Experiments find that Bi2Se3 (rhombohedral) has a unit cell of c = 28.64 Å. Experiment gives Mn2O3 (γ, tetragonal defect spinel) a unit cell of c = 9.4 Å. Experiments find that Mn5(OH)4(AsO4)2 (arsenoclasite) has a unit cell of a = 9.31 Å, b = 5.75 Å. Experiment gives SnAs a unit cell of a = 5.692 Å. Experiments find that Ca(OCl)2(H2O)3 has a unit cell of a = 12.06 Å, c = 8.67 Å. Experiment gives ZnMn2O4 (tetragonally distorted spinel) a unit cell of c = 9.224 Å. Experiments find that Ca4Si3O10(H2O)2 (trabzonite) has a unit cell of a = 6.895 Å, b = 20.64 Å, c = 6.92 Å. Experiments find that SmCoC2 (monoclinic, CeCoC2 type, setting with c unique, gamma 101.4 deg) has a unit cell of a = 5.138 Å. Experiments find that AlTm3C (Pm-3m, cubic antiperovskite) has a unit cell of a = 4.776 Å. Experiment gives La2Fe7Al10 (R-3m, Th2Zn17 type) a unit cell of a = 8.99 Å, c = 13.04 Å. Experiments find that CeCuGa3 (I4mm, powder, BaNiSn3 type, 298 K) has a unit cell of a = 4.253 Å, c = 10.45 Å. Experiment gives CoSi (P213, B20) a unit cell of a = 4.444 Å.